Laboratory data

Researchers measured (Ca0.4Sm0.4TiO3)0.4(Li0.5Nd0.5TiO3)0.6 (ceramic, at 5 GHz) and found that its static permittivity is 110.